Measured properties

Experiments find that NdPO4 has a melting point of 1975 °C. Experiments find that S3N2F2 has a melting point of 83 °C. Experiments find that PbCl2 (cotunnite) has a melting point of 495 °C. Experiments find that SiAs2 (incongruent (peritectic)) has a melting point of 944 °C. Experiment gives Cs3Pr2I9 (incongruent) a melting point of 470 °C. Experiments find that WC has a melting point of 2785 °C. Experiments find that Ni2Si (congruent) has a melting point of 1318 °C. Experiments find that WOF4 has a melting point of 119 °C. Experiment gives Zn a melting point of 419.13 °C. Experiments find that Ti5Si4 has a melting point of 1920 °C. Experiment gives H2O (ice, in air-saturated water at normal pressure) a melting point of 0 °C. Experiments find that Mo (Im-3m, bcc) has a melting point of 2626 °C.